[measured] KAl3Si3O10(OH)2 (mica, 293 K): refractive index = 1.58
[measured] KH2PO4 (I-42d, at 632.8 nm, tetragonal, along c): refractive index = 1.4668
[measured] PbF2 (at 1064 nm): refractive index = 1.76
[measured] Ag2As39S59 (amorphous, at 1060 nm): refractive index = 2.43
[measured] GaSb (F-43m, at 5300 nm, zincblende): refractive index = 3.82
[measured] Sb2S2O (at 589 nm, kermesite, anisotropic crystal): refractive index = 2.75
[measured] KCl (at 59.9 nm): refractive index = 1.07
[measured] KH2PO4 (at 1357.07 nm, relative to air, in the basal plane, 298 K): refractive index = 1.4846
[measured] PbWO4 (at 589 nm, stolzite, natural mineral): refractive index = 2.2
[measured] Li2B4O7 (at 2325.42 nm, in the basal plane, 298 K): refractive index = 1.5694
[measured] MgF2 (typical value, along c): refractive index = 1.39
[measured] Cs2Th3F14 (at 589 nm, least principal value): refractive index = 1.518